Reported measurements

Experiment gives (Mg0.85Fe0.11)2SiH0.16O4 (Fd-3m, ringwoodite, adiabatic, hydrous, 298 K) a bulk modulus of 177.1 GPa.
Experiment gives Na (isothermal, 300 K) a bulk modulus of 6.17 GPa.
Experiment gives Tb (P63/mmc, alpha, hcp, 300 K) a bulk modulus of 38.9 GPa.
Experiments find that Au (0 K) has a bulk modulus of 180.3 GPa.
Experiment gives Na (isothermal) a bulk modulus of 6.06 GPa.
Experiments find that TiO2 (P42/mnm, rutile, isothermal, K' fixed at 7, 298 K) has a bulk modulus of 216 GPa.
Experiment gives Mo3Al2C (P4132, polycrystal, β-Mn type, Birch equation of state fit, 298 K) a bulk modulus of 221 GPa.
Experiment gives Th (α) a bulk modulus of 58 GPa.
Experiments find that SrCl2 (Fm-3m, fluorite, adiabatic, Hill average from single-crystal elastic constants, 298 K) has a bulk modulus of 36.81 GPa.
Experiment gives Fe (α) a bulk modulus of 175.8 GPa.
Experiments find that NaCl (polycrystal, cubic, 293 K) has a bulk modulus of 25 GPa.
Experiment gives GeO2 (quartz) a bulk modulus of 35 GPa.
Experiments find that CaSO4 (anhydrite, adiabatic) has a bulk modulus of 56.1 GPa.
Experiments find that CdS (hexagonal, Reuss value from single-crystal elastic constants, 293 K) has a bulk modulus of 61.4 GPa.
Experiment gives K a bulk modulus of 3.7 GPa.
Experiments find that RbCl (Fm-3m, rock salt, adiabatic, from single-crystal elastic constants, 300 K) has a bulk modulus of 16.16 GPa.
Experiments find that Cu0.530Ni0.470 (polycrystal, 298 K) has a bulk modulus of 156.4 GPa.
Experiment gives MgSiO3 (clinoenstatite, 300 K) a bulk modulus of 111 GPa.
Experiments find that Cu0.706Zn0.294 (polycrystal, 293 K) has a bulk modulus of 111.8 GPa.
Experiment gives Pb0.795Tl0.205 (from single-crystal elastic constants, 100 K) a bulk modulus of 43.7 GPa.
Experiments find that Mg3Al2Si3O12 (Ia-3d, garnet, synthetic, K' refined as 4.4, 300 K) has a bulk modulus of 171 GPa.
Experiment gives Rb (298 K) a bulk modulus of 2.6 GPa.
Experiments find that MgSiO3 (enstatite) has a bulk modulus of 107.8 GPa.
Experiments find that Ge (P43212, Ge-III, st12, pressure derivative fixed at 5) has a bulk modulus of 76 GPa.
Experiments find that CsCl (from single-crystal elastic constants, 286 K) has a bulk modulus of 18.2 GPa.
Experiment gives U (polycrystal, γ-extruded, 298 K) a bulk modulus of 116 GPa.
Experiments find that AlN (4-coordinate) has a bulk modulus of 194 GPa.
Experiments find that BaS has a bulk modulus of 55.6 GPa.
Experiment gives NaF (Fm-3m, rocksalt, 293 K) a bulk modulus of 46.5 GPa.
Experiments find that Fe2SiO4 has a bulk modulus of 138 GPa.
Experiments find that Ne (solid, low-temperature solid) has a bulk modulus of 1.1 GPa.
Experiments find that PbSe (adiabatic, 298 K) has a bulk modulus of 54.1 GPa.